compound, source, linear thermal expansion coefficient [10⁻⁶/K]
"NaY(WO4)2 (I41/a, scheelite, Yb-doped, about 6 at% Yb in melt, along a, 473 to 1273 K)", measured, 8.5